Measured properties

Measurements on Au yield a mean surface energy of 1.4 J/m².
Measurements on UO2 yield a mean surface energy of 0.74 J/m².
Measurements on Cu (solid-vapour surface energy) yield a mean surface energy of 1.7 J/m².
Measurements on TiO2 (P42/mnm, rutile, average surface, from nanoparticles) yield a mean surface energy of 2.2 J/m².
Measurements on Fe (Im-3m, δ, 1723 K) yield a mean surface energy of 2.22 J/m².
Measurements on Ag (average over orientations, solid-vapour, 1176 K) yield a mean surface energy of 1.14 J/m².
By experiment, one obtains for Nb (bcc, value for 0 K, 0 K) a mean surface energy of 2.57 J/m².
By experiment, one obtains for TiC a mean surface energy of 1.05 J/m².
Measurements on Mo (in argon, 2773 K) yield a mean surface energy of 1.92 J/m².
By experiment, one obtains for Fe (generally measured just below melting point) a mean surface energy of 2.1 J/m².
Measurements on Ca(OH)2 yield a mean surface energy of 1.18 J/m².
By experiment, one obtains for Fe (Fm-3m, fcc) a mean surface energy of 2.2 J/m².
Measurements on Al2O3 (R-3c, corundum, 2120 K) yield a mean surface energy of 0.9 J/m².
Measurements on W (generally measured just below the melting point) yield a mean surface energy of 2.9 J/m².
By experiment, one obtains for Pt (in equilibrium with own vapor, 1584 K) a mean surface energy of 2.34 J/m².
By experiment, one obtains for Ag (at the melting point) a mean surface energy of 1.1 J/m².